| Crystal | $E_g$ (eV) |
|---|---|
| PrSF | 2.6 |
| Cs₂Hg₆S₇ | 1.63 |